composition & method & unit cell \\
\hline
Ba4Ga4SnSe12 (tetragonal) & experiment & a = 13.607 Å, c = 6.51 Å \\
Ca10(PO4)6Cl2 (apatite, prepared at 1000 °C) & experiment & a = 9.634 Å, c = 6.783 Å \\